compound	static permittivity (lab-measured)
Al2O3 (at 3 GHz, 293 K)	9.6
La6Mg4Ta2W2O24 (ceramic, at 5.4 GHz)	23.5
Ca3NiNb2O9 (ceramic, microwave frequency)	26
SmAlO3 (perovskite, at microwave frequency)	20.4
Ba0.917Ca0.083TiO3 (ceramic, poled, clamped (constant strain), perpendicular to poling axis, in the basal plane, 298 K)	1000
ZrTiO4 (ceramic, ordered (low-temperature form), at 8.5 GHz, 96% dense, slow cooled, cation-ordered)	39.7
ZnTe (F-43m, sphalerite, free (constant stress))	10.1
Al2O3 (film, at 1 MHz, 31 nm ALD film on graphene, some hydroxyl and carbon)	7.6
SrTiO3 (film, perovskite, paraelectric)	140
Ca0.66La0.17Nd0.17Ti0.66Ga0.34O3 (ceramic, at 8 GHz)	43.6
Bi2Fe4O9 (ceramic, combustion-synthesised)	10
Sm2Ba0.05Sr0.95ZnO5 (ceramic, microwave frequency)	24.6